In the laboratory, GeO2 (P42/mnm, tetragonal, along c, 300 K) shows a linear thermal expansion coefficient of 1.6 10⁻⁶/K. In the laboratory, Zn (along c, 85 K) shows a linear thermal expansion coefficient of 66 10⁻⁶/K. According to lab measurements, NaAlSi3O8 (high albite, along c, 297 to 1378 K) has a linear thermal expansion coefficient of 5.2 10⁻⁶/K. According to lab measurements, Fe (average value) has a linear thermal expansion coefficient of 12 10⁻⁶/K. In the laboratory, Lu (along c, 201.2 K) shows a linear thermal expansion coefficient of 18 10⁻⁶/K. According to lab measurements, In (100 K) has a linear thermal expansion coefficient of 25 10⁻⁶/K. According to lab measurements, Si3N4 (amorphous, film, LPCVD at 900 C) has a linear thermal expansion coefficient of 4 10⁻⁶/K. In the laboratory, Al (piping material, 294 to 366 K) shows a linear thermal expansion coefficient of 23 10⁻⁶/K.